Experimental results

Y3Fe5O12 (cubic) was studied experimentally, and its unit cell equals a = 12.376 Å. As measured, MnMoO4 (MnMoO4 II (high-pressure, monoclinic), quenched to ambient conditions) is found to have a unit cell of b = 5.753 Å. As measured, CaSnSiO5 (malayaite, monoclinic setting with a < c) is found to have a unit cell of a = 6.66 Å, b = 8.89 Å, c = 7.15 Å. KSb5S8 (Pn setting) was studied experimentally, and its unit cell equals a = 8.13 Å, b = 19.5 Å, c = 9.06 Å. As measured, PbBa0.7Sr1.3EuCeCu3O9 (polycrystal, Pb2222, tetragonal, quenched into liquid N2) is found to have a unit cell of a = 3.854 Å, c = 16.374 Å. LaS (Fm-3m, rock-salt) was studied experimentally, and its unit cell equals a = 5.84 Å. CuFeS2 (I-42d, chalcopyrite) was studied experimentally, and its unit cell equals a = 5.28 Å, c = 10.42 Å. As measured, Re (hexagonal) is found to have a unit cell of a = 2.76 Å.